Measured properties

composition, source, refractive index
"Ca(OH)2 (at 589 nm, portlandite, in the basal plane)", measured, 1.574
"Si (at 1660.6 nm, 299 K)", measured, 3.4696
"KAlSi2O6 (at 589 nm, low leucite, tetragonal, in the basal plane)", measured, 1.508
"Mg3F2SiO4 (at 589 nm, middle principal value)", measured, 1.552
"Y3Al5O12 (0.725% Nd-doped, 298 K)", measured, 1.823
ZnO, measured, 2.02
"SnSe (orthorhombic distorted rock-salt, 300 K)", measured, 3.9
"Fe2O3 (R-3c, at 589.3 nm, hematite)", measured, 3.04
"CaSiO3 (at 589 nm, pseudowollastonite, along c)", measured, 1.654
"FeO(OH) (at 671 nm, goethite, middle principal value)", measured, 2.35
"CuFe(SO4)2(OH)(H2O)4 (at 589 nm, guildite, single value)", measured, 1.628
"MgGa2O4 (at 600 nm, spinel)", measured, 1.88
CdTe (at 619.9 nm), measured, 2.99
"Al(PO3)3 (amorphous, at 546.06 nm, melt-quenched glass)", measured, 1.531
"Au (at 560 nm, 273 K)", measured, 0.31
"Mg3(BO3)2 (Pnnm, at 589 nm, kotoite, orthorhombic, middle principal value)", measured, 1.6537
"ZnO (wurtzite, wavelength within 546-633 nm, along c)", measured, 2.015
"MnCO3 (at 589 nm, rhodochrosite, in the basal plane)", measured, 1.82
Ta2O5 (film), measured, 2.1
"As2O3 (Fd-3m, at 671 nm, arsenolite)", measured, 1.748
"NaF (at 589 nm, villiaumite, mean index)", measured, 1.33
"LiF (at 600 nm, read from a plotted curve)", measured, 1.388
"ZnS (F-43m, at 1600 nm, β, 298 K)", measured, 2.2716
"BaSO4 (at 589 nm, barite, greatest principal value)", measured, 1.65